Measured properties

Zn (hexagonal) by measurement -> heat of fusion 7.4 kJ/mol
Zn by measurement -> heat of fusion 6.9 kJ/mol
NbCl5 by measurement -> heat of fusion 34 kJ/mol
Cu by measurement -> heat of fusion 13.12 kJ/mol
NaCN (I) by measurement -> heat of fusion 17 kJ/mol
Er (α) by measurement -> heat of fusion 19.903 kJ/mol
Mg by measurement -> heat of fusion 8.796 kJ/mol
CaF2 by measurement -> heat of fusion 29.8 kJ/mol
U by measurement -> heat of fusion 8.52 kJ/mol
Al2O3 by measurement -> heat of fusion 111.1 kJ/mol
LiOH by measurement -> heat of fusion 20.9 kJ/mol
Na2O by measurement -> heat of fusion 47.7 kJ/mol
H2SeO4 by measurement -> heat of fusion 14 kJ/mol
Pb by measurement -> heat of fusion 4.87 kJ/mol
Ar (solid) by measurement -> heat of fusion 1.188 kJ/mol
FeS (γ) by measurement -> heat of fusion 32.3 kJ/mol
MgCl2(H2O)6 (incongruent melting) by measurement -> heat of fusion 34.9 kJ/mol
K2O (crI) by measurement -> heat of fusion 27 kJ/mol
Na2CO3 by measurement -> heat of fusion 28 kJ/mol
ClF3 (solid, at triple point) by measurement -> heat of fusion 7.612 kJ/mol
CrMnFeCoNi (polycrystal, sample without segregation, mean over specimen masses) by measurement -> heat of fusion 89.2 kJ/mol
Si by measurement -> heat of fusion 50.54 kJ/mol
Cs2SO4 by measurement -> heat of fusion 35.7 kJ/mol
Ar (solid, at 69 kPa) by measurement -> heat of fusion 1.18 kJ/mol